Experiments find that K2Sn2S5 (monoclinic) has a band gap of 2.36 eV.

Experiment gives RbCl a band gap of 8.3 eV.

Experiment gives CuGaSe2 (film, direct) a band gap of 1.67 eV.

Experiment gives GaN (P63mc, wurtzite, direct, 300 K) a band gap of 3.45 eV.

Experiment gives C (amorphous, film, sputtered carbon, 5% sp3) a band gap of 0.5 eV.

Experiment gives Hg0.6Cd0.4Te (77 K) a band gap of 0.4 eV.

Experiment gives Na2KSb (film, approximate, p-type photocathode layer) a band gap of 1.1 eV.

Experiments find that CdSe (0 K) has a band gap of 1.9 eV.